Values from experiment

- Mg2Si2O6 (P21/c, at 589 nm, clinoenstatite, least principal value): refractive index (experimental) 1.7
- KLiFeAl(OH)2Si3AlO10 (at 589 nm, zinnwaldite, middle principal value): refractive index (experimental) 1.6